Values from experiment

| formula | core-level binding energy [eV], measured |
|---|---|
| Au (4f5/2, for Au) | 87.5 |
| AlF3 (powder, α, Al 2p, referenced to Au 4f7/2 at 84 eV, for Al) | 77.4 |
| Cu2S (chalcocite, 2p1/2, C 1s reference at 285.0 eV, for Cu) | 952.3 |
| KBr (4s1/2, for Br) | 15 |
| (Al0.65Ga0.35)2O3 (film, 2p3/2, for Ga) | 1118 |
| LiNi0.5Mn1.5O4 (powder, disordered spinel, 2p3/2, Mn4+ component, made at 800 C with microwave, for Mn) | 643.3 |
| Ba3Pt4Al4 (Pt 4f7/2, for Pt) | 70.9 |
| S (α (cyclooctasulfur), 2p3/2, referenced to Au 4f7/2 at 84.0 eV, for S) | 164.2 |
| CsCl (5s1/2, for Cs) | 23.1 |
| Bi (5d5/2, for Bi) | 24.3 |
| CuS (2p3/2, for Cu) | 931.6 |
| I (4p3/2, for I) | 123 |